According to lab measurements, Yb2Fe3O7 (P63/mmc, for Yb-O) has a bond length of 2.2 Å.

According to lab measurements, As4S4 (P21/c, realgar (alpha), typical intramolecular value, for As-S) has a bond length of 2.24 Å.